Experimental results

Ba(Mg0.5W0.5)O3 (ceramic, microwave frequency) | measured | static permittivity 17
BaTi0.45Ni0.275W0.275O3 (ceramic, at microwave frequency) | measured | static permittivity 22
NH4Cl (solid, at 100 MHz, 298 K) | measured | static permittivity 7
S (polycrystal, freshly cast, static) | measured | static permittivity 4.2
ZnSe (clamped and unclamped equal, at 10 kHz, along a, 298 K) | measured | static permittivity 9.1
Al2O3 (ceramic, 99.9% pure, translucent, at 1 MHz, 298 K) | measured | static permittivity 10
Na0.3572Bi0.3572Ba0.0456Ca0.24Ti0.94Ta0.048O3 (ceramic, 298 K) | measured | static permittivity 789
CaPr0.5Nb0.5O3 (ceramic, microwave frequency) | measured | static permittivity 24